Experimental results

GaAs (at 10600 nm, r41, low frequency (unclamped)) | experimental | Pockels coefficient 1.6 pm/V
ZnTe (at 3390 nm, zincblende, r41, clamped) | experimental | Pockels coefficient 3.2 pm/V
LiNbO3 (effective r_c = (n3/n1)^3 r33 - r13, unclamped) | experimental | Pockels coefficient 17 pm/V
RbH2PO4 (tetragonal (-42m), r63) | experimental | Pockels coefficient 16 pm/V
SiO2 (at 633 nm, quartz, r11, high frequency (clamped)) | experimental | Pockels coefficient 0.29 pm/V
KNbO3 (at 633 nm, r42, unclamped) | experimental | Pockels coefficient 380 pm/V
LiNbO3 (at 633 nm, trigonal 3m, effective rc = r33 - (no/ne)^3 r13, unclamped) | experimental | Pockels coefficient 21 pm/V
KH2PO4 (at 633 nm, r41, low frequency, unclamped) | experimental | Pockels coefficient 8 pm/V
LiNbO3 (trigonal, r22, congruent) | experimental | Pockels coefficient 3.4 pm/V
CsH2AsO4 (tetragonal, point group -42m, r63, unclamped) | experimental | Pockels coefficient 19 pm/V
InP (F-43m, at 1306 nm, zincblende, r41, clamped (constant strain)) | experimental | Pockels coefficient -1.6 pm/V
LiTaO3 (effective rc = r33-(n1/n3)^3 r13, clamped) | experimental | Pockels coefficient 24 pm/V
CdS (P63mc, at 10600 nm, wurtzite, rc, unclamped) | experimental | Pockels coefficient 5.5 pm/V
GaAs (F-43m, zincblende, r41, unclamped, at 3.39 and 10.6 um) | experimental | Pockels coefficient 1.6 pm/V
LiNbO3 (at 633 nm, r13, clamped and unclamped equal, absolute value, congruent, doped 2.5 mol% ZrO2) | experimental | Pockels coefficient 7.2 pm/V
La2Ti2O7 | experimental | Pockels coefficient 25 pm/V
KH2PO4 (r14, unclamped, 298 K) | experimental | Pockels coefficient -8.3 pm/V
Ca2Nb2O7 (at 632.8 nm, r12, clamped, at 60 MHz, 298 K) | experimental | Pockels coefficient 6.7 pm/V
InP (F-43m, at 1306 nm, zincblende, r41, clamped) | experimental | Pockels coefficient -1.6 pm/V
NH4IO3 (III, orthorhombic, r43) | experimental | Pockels coefficient 4.9 pm/V
ZnO (at 630 nm, hexagonal, 6mm, r33, clamped) | experimental | Pockels coefficient 2.6 pm/V
LiIO3 (at 633 nm, hexagonal, r41, clamped) | experimental | Pockels coefficient 1.4 pm/V
BaTiO3 (tetragonal, r33, unclamped, top-seeded solution grown) | experimental | Pockels coefficient 97 pm/V
NH4H2PO4 (at 633 nm, r41, 298 K) | experimental | Pockels coefficient 23 pm/V